Reported measurements

Measurements on TiO2 (I41/amd, film, anatase, doped with 1.94 at% Nb, annealed at 400 °C) yield an optical gap of 3.15 eV.

Measurements on Cu2O (film, electrodeposited, Tauc plot) yield an optical gap of 2.45 eV.

Measurements on CdS (film, hexagonal, direct, chemical bath [S]/[Cd] = 2.5, slightly S-deficient film, Tauc plot) yield an optical gap of 2.44 eV.

Measurements on Cu2CdSnS4 yield an optical gap of 1.37 eV.

Measurements on FeNbO4 (powder, monoclinic, diffuse reflectance) yield an optical gap of 2.04 eV.

Measurements on Cs3Bi2I6Cl3 yield an optical gap of 2.07 eV.

Measurements on Ti0.9Mn0.1O2 (I41/amd, film, anatase, nominal composition, UV-visible transmission) yield an optical gap of 3.12 eV.

Measurements on Ge15As10Se75 (amorphous) yield an optical gap of 1.68 eV.

By experiment, one obtains for ZnO (film, 4% Al doped, transmittance fit) an optical gap of 3.21 eV.

Measurements on BiSI (E perpendicular to c, in the basal plane) yield an optical gap of 1.58 eV.

Measurements on P (black phosphorus, orthorhombic, direct, bulk, approximate) yield an optical gap of 0.35 eV.

By experiment, one obtains for InSb (5e+15 carriers per cm³, n-type, absorption edge, optical transmission) an optical gap of 0.18 eV.

By experiment, one obtains for NiO (film, NiOx film, r.f. sputtered at room temperature, as-deposited, Tauc plot) an optical gap of 3.79 eV.

By experiment, one obtains for GaP (indirect, optical absorption edge, 4 K) an optical gap of 2.33 eV.

Measurements on CdTe (approximate value) yield an optical gap of 1.5 eV.

By experiment, one obtains for LiNbO3 (absorption edge, E perpendicular to c, polarised optical absorption, in the basal plane) an optical gap of 3.84 eV.